composition, source, monoclinic angle β [°]
MgSO4(H2O)4 (leonhardtite (starkeyite)), experimental, 90.8
UO2(OH)(NH2SO3)(H2O)3, experimental, 117.2
"V0.99Re0.01O2 (powder, M1 (monoclinic, MoO2 type), 295 K)", experimental, 122.58
"Mg2B2O5 (suanite, natural mineral, trace Mn)", experimental, 104.45
CaSiO3 (monoclinic), experimental, 90.66
"CaMg(PO4)F (isokite, A2/a setting)", experimental, 112.2
KAg(PO3)2, experimental, 94.32
Mg(AsO3OH)(H2O)7 (rösslerite), experimental, 95.15
"MgSO4(H2O)4 (leonhardtite, 298 K)", experimental, 90.85
Mo9O26 (monoclinic), experimental, 96
NdO(OH) (monoclinic), experimental, 108.1
Li2FeSiO4 (P2_1), experimental, 99.203